Ar (solid, 40 K) was studied experimentally, and its density equals 1.736 g/cm³.

As measured, Al2Mg4(OH)12(CO3)(H2O)3 (quintinite, given as specific gravity) is found to have a density of 2.14 g/cm³.